Experimental results

composition	thermal conductivity (measured) [W/(cm K)]
Y3Al5O12 (Ia-3d, garnet, Nd-doped, 100 K)	0.58
Ta (1600 K)	0.626
Ag0.972Pt0.028 (polycrystal, annealed)	2.2
AlN (ceramic, 473 K)	0.301
CoSi (along [210], 573 K)	0.143
Ag0.930Pt0.070 (polycrystal, annealed)	1.2
Y3Fe5O12 (specimen cross-section 2.31 mm2, along [321], 2.5 K)	0.0137
Ga0.7In0.3As (polycrystal, 500 K)	0.045
Al2O3 (R-3c, ceramic, α, 99.5% pure, not fully dense (3.87 g/cm3), 293 K)	0.35
Zr (hexagonal)	0.218
Ge (Fd-3m, diamond, 298 K)	0.65
TiO2 (P42/mnm, rutile, along c, 350 K)	0.094
Au (at least 99.9% pure, 6 K)	23.7
Al6Si2O13 (polycrystal, mullite, electrocast, aligned needles, in the basal plane, 744.2 K)	0.0382
In0.04Ga0.96As (undoped or lightly doped, 298 K)	0.18
Ga0.33In0.67Sb (polycrystal, n- or p-type, Te or Zn doped, 300 K)	0.056